Laboratory data

Measurements on H2O (Fd-3m, ice Ic, for O-O) yield a bond length of 2.8 Å.
By experiment, one obtains for PbTiO3 (perovskite, shortest Pb-O bond, for Pb-O) a bond length of 2.5 Å.
Measurements on CuSbS2 (shortest bond at Sb site, for Sb-S) yield a bond length of 2.4 Å.
By experiment, one obtains for ReF4OSbF5 (P21/c, for Re-O) a bond length of 1.7 Å.
By experiment, one obtains for NaCa2Al5Si5O20(H2O)6 (Pnna, thomsonite, mean over tetrahedron, Si3 site, for Si-O) a bond length of 1.6 Å.
By experiment, one obtains for ThO2 (for Th-O) a bond length of 2.4 Å.
By experiment, one obtains for K3AuO (for K-O) a bond length of 2.6 Å.
By experiment, one obtains for Li2Ge7O15 (Pbcn, shortest at Li(1) site, for Li-O) a bond length of 1.9 Å.
Measurements on Ca5(PO4)3Cl (P63/m, chlorapatite, mean of nine, Ca1 site, for Ca-O) yield a bond length of 2.5 Å.
By experiment, one obtains for KI (Fm-3m, NaCl type, for K-I) a bond length of 3.5 Å.
Measurements on P (Cmce, orthorhombic black, longer of two bond lengths, for P-P) yield a bond length of 2.2 Å.
Measurements on NaH2PO4(H2O) (average P-O bond length, for P-O) yield a bond length of 1.6 Å.
Measurements on Li0.25Sm0.75Mg0.25Ti0.75O3 (Pnma, ceramic, orthorhombic perovskite, shortest, site shared by Mg and Ti, for Ti-O) yield a bond length of 2 Å.
Measurements on YBa2Cu3O6.96 (Pmmm, powder, orthorhombic, Cu1-O1 chain bond, for Cu-O, 296 K) yield a bond length of 1.9 Å.
Measurements on TlSe (Tl(III)-Se in chains, for Tl-Se) yield a bond length of 2.7 Å.
By experiment, one obtains for ZnTe (for Zn-Te) a bond length of 2.6 Å.
Measurements on XeF2XeF4 (solid, in the XeF4 molecules, shorter of two, for Xe-F) yield a bond length of 2 Å.
Measurements on SNSbF6 (Pbca, corrected for libration, for S-N, 293 K) yield a bond length of 1.4 Å.
By experiment, one obtains for GaMo4S8 (F-43m, within Mo4 cluster, for Mo-Mo) a bond length of 2.8 Å.
By experiment, one obtains for NiO (Fm-3m, rock-salt, for Ni-O) a bond length of 2.1 Å.
Measurements on Co2Ge4Tb3 (C2/m, for Ge-Ge) yield a bond length of 2.7 Å.
Measurements on Ag3AsO4 (mean Ag-O distance, for Ag-O) yield a bond length of 2.3 Å.
By experiment, one obtains for NaO3 (within the ozonide ion, for O-O) a bond length of 1.4 Å.
By experiment, one obtains for Cs5Mo21Se23 (P63/m, shortest Mo-Se distance, Mo(1)-Se(5), for Mo-Se) a bond length of 2.5 Å.